Experimental results

Mg6Mn2(CO3)(OH)16(H2O)4 (desautelsite, from X-ray cell) was studied experimentally, and its density equals 2.1 g/cm³.
IrSb2 (P21/c, arsenopyrite, 298 K) was studied experimentally, and its density equals 11.17 g/cm³.
As measured, BeO (ceramic, 99.5% BeO) is found to have a density of 2.9 g/cm³.
As measured, AgAsS2 (R-3, trechmannite, synthetic) is found to have a density of 4.77 g/cm³.